Reported measurements

GdB6 (cubic, CsCl type) | experimental | unit cell a = 4.108 Å
BeO (P42/mnm, β, 2373 K) | experimental | unit cell a = 4.75 Å, c = 2.74 Å
LiAl2Mn3O6(OH)6 (lithiophorite) | experimental | unit cell a = 2.924 Å, c = 28.169 Å
EuB6 (cubic, CsCl type) | experimental | unit cell a = 4.178 Å
CeO2 (Fm-3m, CaF2 structure) | experimental | unit cell a = 5.43 Å
Bi24Fe2O39 (tetragonal) | experimental | unit cell a = 8.633 Å, c = 9.605 Å
In2S3 (β) | experimental | unit cell a = 10.775 Å
V2C (β, hexagonal) | experimental | unit cell a = 2.904 Å